## Mg2SiO4
Measured results
Grüneisen parameter: 1.17

## Au
Measured results
Grüneisen parameter: 3.1

## NaCl (Fm-3m, NaCl structure, high-temperature limit)
Measured results
Grüneisen parameter: 1.57

## Fe2O3 (R-3c, hematite, from expansion, adiabatic bulk modulus, density and Cp; sample density 5.007 g/cm3)
Measured results
Grüneisen parameter: 1.45

## SiO2 (P42/mnm, stishovite, 298 K)
Measured results
Grüneisen parameter: 1.13

## NaF (Fm-3m, rock salt, from expansion, bulk modulus, heat capacity, 298 K)
Measured results
Grüneisen parameter: 1.505

## K (derived from tabulated expansion, bulk modulus, density and specific heat)
Measured results
Grüneisen parameter: 1.546

## NaF (Fm-3m, NaCl structure, high-temperature limit)
Measured results
Grüneisen parameter: 1.5